LuRuB₂ has a band gap of 0 eV. It is a metal. For LuRhO₃, the band gap is 2.2 eV.